| formula | activation energy of diffusion [eV], experimental |
|---|---|
| Ni (fcc, self-diffusion, for Ni) | 2.9 |
| Na (for Na) | 0.45 |
| GaSb (paired with D0 1.0e-6 m2/s, for Sn) | 1.6 |
| Be (P63/mmc, hcp, for Be, in the basal plane, 833 to 1321 K) | 1.62 |
| Fe (Fm-3m, γ, for C) | 1.37 |
| Se (amorphous, for Ge) | 0.39 |
| CsCl (Pm-3m, CsCl structure, for Xe, 623 to 743 K) | 0.9 |
| Zr (β, for N, 1173 to 1873 K) | 1.3313 |
| Ge (for Ge) | 3.01 |
| MgO (for Cd, 2073 to 2573 K) | 3.4 |
| GaAs (for Sn) | 2.7 |
| GaAs (F-43m, zincblende, for Mg) | 2.7 |
| La0.8Sr0.2Ga0.8Mg0.2O2.8 (perovskite, for O) | 0.63 |
| Si (intrinsic, single-negative-vacancy component, for P) | 4 |
| Ta (bcc, self-diffusion, for Ta) | 4.1 |
| Si (for B) | 3.686 |